Laboratory data

Cd (constant pressure, 293 K) by measurement -> heat capacity 6.2 cal/(mol K)
K2SiO3 (298 K) by measurement -> heat capacity 28 cal/(mol K)
BaO (298 K) by measurement -> heat capacity 11 cal/(mol K)
Rb (body-centered cubic) by measurement -> heat capacity 7.4 cal/(mol K)
NiSi (298 K) by measurement -> heat capacity 10 cal/(mol K)
ThCl4 (298 K) by measurement -> heat capacity 29 cal/(mol K)
KNO3 (298 K) by measurement -> heat capacity 23 cal/(mol K)
Mg2V2O7 (298 K) by measurement -> heat capacity 49 cal/(mol K)
GdCl3 (298.15 K) by measurement -> heat capacity 23 cal/(mol K)
EuCl3 (298.15 K) by measurement -> heat capacity 26 cal/(mol K)
W (mean between 0 and 100 C, 273 to 373 K) by measurement -> heat capacity 6.3 cal/(mol K)
SrBr2(H2O)6 (276 to 327 K) by measurement -> heat capacity 82 cal/(mol K)
As (α, gray, 298 K) by measurement -> heat capacity 5.9 cal/(mol K)
AgCl (298 K) by measurement -> heat capacity 12 cal/(mol K)
BP (F-43m, zincblende) by measurement -> heat capacity 7.5 cal/(mol K)
CaSO4(H2O)0.5 (β, 298 K) by measurement -> heat capacity 30 cal/(mol K)
MgSiO3 (clinoenstatite, 298 K) by measurement -> heat capacity 20 cal/(mol K)
Na2S2O3 (273 to 307 K) by measurement -> heat capacity 35 cal/(mol K)
NaAlSi2O6 (dehydrated analcite, 298 K) by measurement -> heat capacity 39 cal/(mol K)
GdCl3(H2O)6 (298 K) by measurement -> heat capacity 83 cal/(mol K)
Fe2O3(H2O)3 (mean over the temperature range, 286 to 373 K) by measurement -> heat capacity 48 cal/(mol K)
Ca3(PO4)2 (287 K) by measurement -> heat capacity 54 cal/(mol K)
Al2O3 (R-3c, α, 298 K) by measurement -> heat capacity 19 cal/(mol K)
Eu (Im-3m, bcc) by measurement -> heat capacity 6.5 cal/(mol K)
Gd (273 K) by measurement -> heat capacity 11 cal/(mol K)
Sb (trigonal, 298 K) by measurement -> heat capacity 6 cal/(mol K)
B2S3 (298 K) by measurement -> heat capacity 28 cal/(mol K)
Pr (α, 298 K) by measurement -> heat capacity 6.6 cal/(mol K)
Ca2SiO4 (β, 298 K) by measurement -> heat capacity 31 cal/(mol K)
Cu (Cp, 293 K) by measurement -> heat capacity 5.8 cal/(mol K)
Se (298 K) by measurement -> heat capacity 6.1 cal/(mol K)
DyCl3(H2O)6 (298 K) by measurement -> heat capacity 83 cal/(mol K)